By experiment, one obtains for Ti18Zr18Nb64 (polycrystal, as-cast) a Vickers hardness of 336 kgf/mm².
By experiment, one obtains for SiC (ceramic) a Vickers hardness of 2300 kgf/mm².
By experiment, one obtains for PuAl (cubic) a Vickers hardness of 340 kgf/mm².
Measurements on As2S3 (orpiment, natural mineral, 100 g load) yield a Vickers hardness of 38 kgf/mm².
Measurements on FeS2 (Pa-3, pyrite) yield a Vickers hardness of 1150 kgf/mm².
By experiment, one obtains for Al2O3 (sapphire) a Vickers hardness of 2700 kgf/mm².
Measurements on Pu2Ni17 (P63/mmc, Th2Ni17 type) yield a Vickers hardness of 500 kgf/mm².
Measurements on TiC (Fm-3m, NaCl type) yield a Vickers hardness of 3100 kgf/mm².